Experimental results

compound	indentation hardness (measured) [GPa]
Ba(Mg0.33Ta0.67)O3 (ceramic, minor BaTa2O6 and Ba4Ta2O9 secondary phases)	12